Values from experiment

Experiments find that K2S2O5 (monoclinic) has a unit cell of a = 6.964 Å, b = 6.202 Å, c = 7.565 Å.

Experiments find that Cr5O12 has a unit cell of a = 12.04 Å.

Experiment gives CoTe2 (P-3m1, CdI2 type) a unit cell of a = 3.784 Å, c = 5.403 Å.

Experiments find that CrPr2S4 (monoclinic) has a unit cell of a = 10.92 Å, c = 5.9 Å.